Values from experiment

ZnO (P63mc, wurtzite, low temperature, from optical absorption edge) | experimental | band gap 3.44 eV